Experimental results

By experiment, one obtains for SiO2 (P41212, α-cristobalite, 303 K) a density of 2.333 g/cm³. By experiment, one obtains for CeO2 a density of 7.3 g/cm³. Measurements on Bi2MoO6 (koechlinite) yield a density of 8.281 g/cm³. Measurements on Al3Mg2 (β, approximate value) yield a density of 2.25 g/cm³. Measurements on Cu1.4Mo6Se8 (rhombohedral Chevrel phase) yield a density of 7.04 g/cm³. By experiment, one obtains for SiO2 (amorphous, pure silica glass fibre) a density of 2.2 g/cm³. Measurements on Al3Gd (P63/mmc, hexagonal) yield a density of 4.96 g/cm³. Measurements on Al2Si2O5(OH)4 (kaolinite, given as specific gravity) yield a density of 2.65 g/cm³.